- Ag (initial density of shock-test sample): density (experimental) 10.49 g/cm³
- Yb: density (experimental) 6.997 g/cm³
- Na2Mg(SO4)2(H2O)5 (P21/c, konyaite, calculated from X-ray cell): density (experimental) 2.097 g/cm³
- La (293 K): density (experimental) 6.189 g/cm³
- C60 (fullerene, face-centred cubic): density (experimental) 1.7 g/cm³
- ZnCO3 (calamine, average for mineral): density (experimental) 4.4 g/cm³
- AsS (realgar, printed as specific gravity): density (experimental) 3.48 g/cm³
- Te (listed as specific gravity): density (experimental) 6.24 g/cm³
- B9P (rhombohedral): density (experimental) 2.56 g/cm³
- Pb4Sb6S13 (robinsonite, triclinic): density (experimental) 5.63 g/cm³
- KFeSi3O8 (P-1, Fe-microcline, 298 K): density (experimental) 2.727 g/cm³
- PrN (Fm-3m, rock salt): density (experimental) 7.46 g/cm³
- Zn3(AsO4)2(H2O)8 (koettigite, 288 K): density (experimental) 3.309 g/cm³
- KPb1.5ZnCu6O2(SeO3)2Cl10 (prewittite, calculated from X-ray cell): density (experimental) 3.889 g/cm³
- LiAlSi2O6 (α-spodumene, monoclinic): density (experimental) 3.1 g/cm³
- CuTeO3(H2O)2 (P212121, teineite): density (experimental) 3.88 g/cm³